Reported measurements

NpCo2 (for Np, 4.2 K) was studied experimentally, and its hyperfine field equals 980 kOe.
Sr2Fe1.04Ru0.96O6 (Pnma, polycrystal, Fe3+ major subspectrum, wide distribution, for Fe, 4.2 K) was studied experimentally, and its hyperfine field equals 516 kOe.
As measured, FeOCl (powder, for Fe, 4.2 K) is found to have a hyperfine field of 432 kOe.
PrFeO3 (orthoferrite, extrapolated to 0 K, for Fe) was studied experimentally, and its hyperfine field equals 559 kOe.
As measured, GdMn4Al8 (for Gd, 4.1 K) is found to have a hyperfine field of 102 kOe.
FeNi3 (Pm-3m, AuCu3 type, Fe site in perfectly ordered state, from line-profile fit, for Fe) was studied experimentally, and its hyperfine field equals 279 kOe.
As measured, LuFe2 (Fd-3m, polycrystal, MgCu2 type, Fe site 2, easy direction [110], for Fe, 80 K) is found to have a hyperfine field of 203 kOe.
Fe2O3 (R-3c, powder, hematite, natural ore component, for Fe, 298 K) was studied experimentally, and its hyperfine field equals 513 kOe.